Measured properties

Experiments find that BeS (F-43m, zincblende, 298 K) has a unit cell of a = 4.85 Å.